Laboratory data

composition, source, density [kg/m³]
Ca10(PO4)6F2 (apatite), measured, 3218
Si (273 K), measured, 2333
"C0.5H0.5 (amorphous, film, a-C:H, rf-PECVD)", measured, 1500
LiTaO3 (trigonal 3m), measured, 7450
HgI2, measured, 6270
SiB4, measured, 2400
Sn (approximate), measured, 7308
Sm2Zr2O7 (Fd-3m), measured, 6490
"H (solid, 6.35 K)", measured, 89
NbSi2 (hexagonal), measured, 5690
Ca2SiO4 (larnite), measured, 3280
"Mg2Ge (Fm-3m, antifluorite)", measured, 3099